Experimental results

Measurements on Fe0.91Si0.09 (cubic, adiabatic, 298 K) yield a bulk modulus of 161.4 GPa.
Measurements on FeS2 (Pa-3, pyrite, adiabatic, 298 K) yield a bulk modulus of 142.7 GPa.
Measurements on Mg0.94Fe0.06SiO3 (orthorhombic pyroxene, adiabatic, 298 K) yield a bulk modulus of 102.3 GPa.
Measurements on NaCl (from experimental elastic constants) yield a bulk modulus of 24.71 GPa.
By experiment, one obtains for KCl (adiabatic) a bulk modulus of 18.35 GPa.
Measurements on NaAlSi2O6 (C2/c, jadeite, fitted with K' = 4.4) yield a bulk modulus of 134 GPa.
Measurements on YCrO3 yield a bulk modulus of 208.4 GPa.
Measurements on Sr (298 K) yield a bulk modulus of 11.96 GPa.